Reported measurements

Mg (293 K) by measurement -> shear modulus 17.2 GPa
MgAl2O4 (isotropic average from single-crystal moduli, 500 K) by measurement -> shear modulus 106 GPa
Pb (quasi-isotropic, 298 K) by measurement -> shear modulus 8.19 GPa
SrF2 (Fm-3m, fluorite) by measurement -> shear modulus 35 GPa
Al (291 K) by measurement -> shear modulus 27 GPa
As2Se3 (amorphous) by measurement -> shear modulus 7.1 GPa
BaF2 (Fm-3m, fluorite, Hill average of single-crystal constants, 295 K) by measurement -> shear modulus 25.16 GPa
Be2SiO4 (R-3, phenacite, isotropic average, 298 K) by measurement -> shear modulus 98.9 GPa
BaSO4 (barite, isotropic polycrystalline average) by measurement -> shear modulus 23.8 GPa
Ti (polycrystal, commercially pure 99.5% Ti, annealed, 298 K) by measurement -> shear modulus 38.6 GPa
Al2O3 (ceramic, 99.5% alumina, specific gravity 3.89) by measurement -> shear modulus 152 GPa
W (bcc) by measurement -> shear modulus 152 GPa
Al (minimum over crystal directions, 298 K) by measurement -> shear modulus 24.5 GPa
NaCl (geometric mean [C44(C11-C12)/2]^1/2 from single-crystal stiffnesses) by measurement -> shear modulus 14.8 GPa
Mg1.7Fe0.22SiH0.16O4 (Fd-3m, hydrous ringwoodite (γ), Voigt-Reuss-Hill average) by measurement -> shear modulus 103 GPa
Cu ((111) face, relaxed modulus for {111}<11-2> slip system, derived from measured elastic constants, not polycrystal average, along [11-2]) by measurement -> shear modulus 33.3 GPa
ZnTe (F-43m, zincblende, isotropic polycrystal average) by measurement -> shear modulus 24.8 GPa
Zr (P63/mmc, hcp, commercially pure (unalloyed reactor grade and grade 702)) by measurement -> shear modulus 36.2 GPa
LiBr (Fm-3m, rock salt, Hill average of single-crystal elastic constants, 300 K) by measurement -> shear modulus 14.7 GPa
MgF2 by measurement -> shear modulus 54.7 GPa
GaSb (F-43m, zincblende, isotropic polycrystal average) by measurement -> shear modulus 35.4 GPa
La (P63/mmc, A3 (hexagonal)) by measurement -> shear modulus 14.91 GPa
LiF (Fm-3m, rock salt, adiabatic, Hill average from single-crystal constants, 295 K) by measurement -> shear modulus 48.82 GPa
Ba (Im-3m, bcc (A2), 298 K) by measurement -> shear modulus 4.8 GPa
Pb (A1) by measurement -> shear modulus 7.35 GPa
Nd (dhcp) by measurement -> shear modulus 16.6 GPa
Mg (P63/mmc, Mg type (hcp)) by measurement -> shear modulus 16.9 GPa
SiC (ceramic, alpha, sintered, 298 K) by measurement -> shear modulus 178 GPa
Zn (static) by measurement -> shear modulus 35 GPa
La (α, dhcp) by measurement -> shear modulus 14.3 GPa
W (along [111]) by measurement -> shear modulus 152 GPa
NaCl (halite, Voigt-Reuss-Hill average, 298 K) by measurement -> shear modulus 14.4 GPa